Reported measurements

formula, source, Young's modulus [GPa]
"Mo (wire, 298 K)", measured, 365
"Pt (99.9% Pt, 523 K)", measured, 169
Cd (in the basal plane), measured, 81.4
"Fe (polycrystal, drawn, 298 K)", measured, 204.65
"CoO (polycrystal, cubic, 293 K)", measured, 186
"Ca0.18Zr0.82O1.82 (cubic, 9 wt% CaO)", measured, 210
"Si3N4 (ceramic, pressureless sintered)", measured, 260
"Al2O3 (ceramic, 99.9 wt% purity, 298 K)", measured, 380
Zn (commercial metal), measured, 106
"Si3N4 (ceramic, structural ceramic)", measured, 294
"Al2O3 (ceramic, 99.5% Al2O3 substrate)", measured, 370
"Ti2AlN (ceramic, field-assisted sintered 0.5 h at 1400C, high phase purity, 298 K)", measured, 254
ZrSi2 (293 K), measured, 268
"Mg (polycrystal, as cast, 298 K)", measured, 45
Cu (maximum over crystal directions), measured, 193
"Al2O3 (ceramic, 99.5% alumina, 300 K)", measured, 370
"Al5SiO9.5 (Pbam, mullite, isotropic average)", measured, 225.8
"Ge (Fd-3m, diamond, along [100])", measured, 102
"Cu (oxygen-free grade, 298 K)", measured, 117
"Mg2Al4Si5O18 (ceramic, cordierite, 1473 K)", measured, 100
"MgAl2O4 (ceramic, extrapolated to zero porosity, 298 K)", measured, 280
"ZrO2 (ceramic, commercial gauge block ceramic)", measured, 206
"Mg (polycrystal, typical commercial metal)", measured, 41
"SiO2 (amorphous, vitreous silica)", measured, 72.4